Values from experiment

compound, source, cohesive energy [eV per atom]
C (diamond), experimental, 7.371